Experiments find that SbSI (relative to CaSnO3, for Sb, 77 K) has an isomer shift of -15 mm/s.

Experiments find that Fe3(PO4)O3 (Fe(III)b site, relative to α-iron, for Fe, 60 K) has an isomer shift of 0.33 mm/s.

Experiments find that SiI4 (129I, relative to ZnTe, for I) has an isomer shift of 0.26 mm/s.

Experiments find that LiSn (relative to BaSnO3, 2m site, for Sn, 298 K) has an isomer shift of 2.4 mm/s.